Reported measurements

Si (shallow donor, substitutional, approximate value, for As) | experimental | defect level below the conduction band 0.05 eV
Si (double acceptor, substitutional, for Zn) | experimental | defect level below the conduction band 0.53 eV
SiC (P63mc, film, 4H, cubic site, 3+/2+ transition, n-type epilayer, for Ti) | experimental | defect level below the conduction band 0.17 eV
Ge (acceptor, upper level, for Ni) | experimental | defect level below the conduction band 0.3 eV
Si (substitutional-interstitial gold pair, for Au-Au pair) | experimental | defect level below the conduction band 0.44 eV
SiC (P63mc, film, 4H, for Z1/2 centre (C vacancy related)) | experimental | defect level below the conduction band 0.648 eV
GaAs0.55P0.45 (donor, for S) | experimental | defect level below the conduction band 0.21 eV
Si (minority-carrier trap, p-type Czochralski Si, for oxygen precipitate) | experimental | defect level below the conduction band 0.42 eV
SiC (6H, donor, for Ti-N pair) | experimental | defect level below the conduction band 0.6 eV
SrF2 (divalent rare-earth ion, photoionization threshold, for Ce, 300 K) | experimental | defect level below the conduction band 1.3 eV
Si (interstitial, acceptor, (0/-), negative U, for B) | experimental | defect level below the conduction band 0.45 eV
Ge (acceptor, for Cu) | experimental | defect level below the conduction band 0.26 eV